[measured] C (Fd-3m, diamond, natural type IIa, 173 K): linear thermal expansion coefficient = 0.4 10⁻⁶/K
[measured] KI (Fm-3m, rocksalt, 87 K): linear thermal expansion coefficient = 30 10⁻⁶/K
[measured] Mg2Si: linear thermal expansion coefficient = 14.8 10⁻⁶/K
[measured] SiC (β): linear thermal expansion coefficient = 3.9 10⁻⁶/K
[measured] BeO (ceramic, α, 99.5% pure, density 2.90 g/cm3, 73 to 298 K): linear thermal expansion coefficient = 2.4 10⁻⁶/K
[measured] Al2O3 (R-3c, corundum, in the basal plane): linear thermal expansion coefficient = 4.78 10⁻⁶/K
[measured] AlN (ceramic, 293 to 473 K): linear thermal expansion coefficient = 3.3 10⁻⁶/K
[measured] SiC (ceramic, commercial sintered ceramic): linear thermal expansion coefficient = 4.1 10⁻⁶/K